Values from experiment

compound & method & Néel temperature [K] \\
\hline
FeCl2 & experiment & 24 \\